Measured properties

compound & method & cohesive energy [kcal/mol] \\
\hline
Pb (heat of sublimation at 0 K, 0 K) & experiment & 47.4 \\
Tb (heat of sublimation at 298 K, 298 K) & experiment & 93.96 \\
Ba (tabulated as atomization energy of the element) & experiment & 42.5 \\
Ce (hcp, heat of sublimation) & experiment & 97 \\
Cs (Im-3m, bcc, heat of sublimation) & experiment & 18.7 \\
Cs (standard enthalpy of formation of gaseous atoms) & experiment & 18.7 \\
ZrB2 (derived from formation enthalpy at 298 K) & experiment & 484.15 \\
As (enthalpy of atomisation at 298 K, 298 K) & experiment & 68.4 \\
Ru (heat of atomization at 25 C, 298 K) & experiment & 144 \\
K (enthalpy of formation of gaseous atoms, 298 K) & experiment & 21.5 \\
Ga (heat of sublimation) & experiment & 69 \\
BN & experiment & 314.6 \\
Pu (atomization enthalpy at 298 K, 298 K) & experiment & 84.1 \\
Sm (rhombohedral, atomization enthalpy at 298 K, 298 K) & experiment & 50 \\
W (standard enthalpy of atomization at 298 K, 298 K) & experiment & 201.6 \\
Al (heat of sublimation to free atoms, 298 K) & experiment & 74.4 \\
Al (heat of atomisation at 298 K, 298 K) & experiment & 78.7 \\
K (sublimation energy, 0 K) & experiment & 21.5 \\
Mg (sublimation energy of the metal) & experiment & 36.5 \\
Er (P63/mmc, hcp, heat of sublimation at 25 C, 298 K) & experiment & 74.5 \\
Co (0 K) & experiment & 101.2 \\
Si (heat of atomization, 300 K) & experiment & 108 \\
Zr (enthalpy of atomisation at 298 K, 298.15 K) & experiment & 148.3 \\
La (heat of sublimation at 298 K, 298 K) & experiment & 103.08 \\